Experimental results

SiO2 (amorphous, 30Si tracer, for Si, 1373 to 1673 K) | measured | diffusion prefactor D0 328 cm²/s
NaCl (for Rb, 873 to 1019 K) | measured | diffusion prefactor D0 28 cm²/s
Fe (with 0.032% Sn, for Fe, 1323 to 1623 K) | measured | diffusion prefactor D0 0.16 cm²/s
Ag0.99892Sn0.00108 (for Ag, 893 to 1073 K) | measured | diffusion prefactor D0 0.13 cm²/s
ZnTe (Te-saturated crystals, for Te, 1023 to 1243 K) | measured | diffusion prefactor D0 20000 cm²/s
Ti (Im-3m, β (bcc), low-temperature range of non-Arrhenius data, for Nb, 1173 to 1523 K) | measured | diffusion prefactor D0 0.0012 cm²/s
Si (for P) | measured | diffusion prefactor D0 4 cm²/s
W (bcc, first term of two-exponential fit, for W, 1705 to 3409 K) | measured | diffusion prefactor D0 0.04 cm²/s
Ni0.75Sb0.25 (polycrystal, for Ni, 873 to 1273 K) | measured | diffusion prefactor D0 0.00069 cm²/s
Nb (for Co, 1347 to 2173 K) | measured | diffusion prefactor D0 0.042 cm²/s
Al (dilute, for Si) | measured | diffusion prefactor D0 2 cm²/s
Mn0.005Zr0.995 (polycrystal, for Mn, 1173 to 1473 K) | measured | diffusion prefactor D0 0.0029 cm²/s
PbS (for Se) | measured | diffusion prefactor D0 1.41e-06 cm²/s
Si (for Sb, 1273 to 1473 K) | measured | diffusion prefactor D0 30 cm²/s
InP (interstitial, for Cu) | measured | diffusion prefactor D0 0.004 cm²/s
Ge (for Au, 1000 to 1200 K) | measured | diffusion prefactor D0 0.055 cm²/s
Cu3Au (effective value, partially (short-range) ordered alloy, for Au) | measured | diffusion prefactor D0 0.0065 cm²/s
PbTe (2e+18 carriers per cm³, p-type, for Sb, 803 to 1073 K) | measured | diffusion prefactor D0 0.049 cm²/s
Al (fcc, for Al) | measured | diffusion prefactor D0 0.05 cm²/s
Fe (γ, interstitial, for C, 1073 to 1373 K) | measured | diffusion prefactor D0 0.017 cm²/s
Fe0.2471Ni0.7529 (polycrystal, for Fe, 1298 to 1548 K) | measured | diffusion prefactor D0 8.6 cm²/s
Ni0.65Au0.35 (for Ni, 1155 to 1213 K) | measured | diffusion prefactor D0 0.005 cm²/s
UO2 (for O, 723 to 873 K) | measured | diffusion prefactor D0 2.6e-05 cm²/s
HgSe (for Sb, 813 to 903 K) | measured | diffusion prefactor D0 6.3e-05 cm²/s